Experiments find that Cd (for Zn, along c, 428 to 593 K) has an activation energy of diffusion of 76 kJ/mol. Experiments find that Cu (Fm-3m, A1, representative literature value, for Cu) has an activation energy of diffusion of 200 kJ/mol. Experiments find that Au0.8Ni0.2 (polycrystal, for Au) has an activation energy of diffusion of 168 kJ/mol. Experiments find that NH4NO3 (I (cubic), for NH4) has an activation energy of diffusion of 53 kJ/mol. Experiment gives U (gamma, for Mn, 1060 to 1211 K) an activation energy of diffusion of 58 kJ/mol. Experiment gives Zn (for Zn, 513 to 691 K) an activation energy of diffusion of 96 kJ/mol. Experiment gives Zn (for Zn) an activation energy of diffusion of 88 kJ/mol. Experiment gives Cr0.18Ti0.82 (polycrystal, for Cr, 1198 to 1453 K) an activation energy of diffusion of 186 kJ/mol. Experiment gives Ti (Im-3m, β, for H, 923 to 1273 K) an activation energy of diffusion of 28 kJ/mol. Experiment gives Fe (applied at 1000 C, for C) an activation energy of diffusion of 142 kJ/mol. Experiments find that C (Fd-3m, diamond, 4He, natural carbonado, for He) has an activation energy of diffusion of 104 kJ/mol. Experiment gives Au (for Ag) an activation energy of diffusion of 168 kJ/mol. Experiments find that Ag0.0566TaS2 (apparent (chemical) diffusion, intercalated Ag, for Ag, 321 to 365 K) has an activation energy of diffusion of 51 kJ/mol. Experiments find that Al2O3 (crushed single crystal, high-temperature intrinsic regime, for O) has an activation energy of diffusion of 636 kJ/mol. Experiments find that Zr (β, low-energy term of two-exponential fit, for U, 1223 to 1773 K) has an activation energy of diffusion of 82 kJ/mol. Experiments find that TiO2 (P42/mnm, rutile, 4He, natural sample, for He) has an activation energy of diffusion of 203 kJ/mol.